Values from experiment

CdS (P63mc, wurtzite) by measurement -> unit cell a = 4.139 Å, c = 6.705 Å